compound, source, melting point [°C]
"Tm (P63/mmc, hcp)", lab-measured, 1547
Ca(NO3)2(H2O)4, lab-measured, 42.3
"CdS (wurtzite, zincblende)", lab-measured, 1475
CsOH, lab-measured, 342
POF2Cl, lab-measured, -96.4
PbAl2Br8, lab-measured, 274
Ge2As2Te5 (incongruent), lab-measured, 410
"Ag0.542Mg0.458 (Pm-3m, B2, solidus)", lab-measured, 815
BaWO4, lab-measured, 1475
PBrF2 (triple point), lab-measured, -133.8
SnO2, lab-measured, 1927
HCl(H2O) (solid), lab-measured, -15.35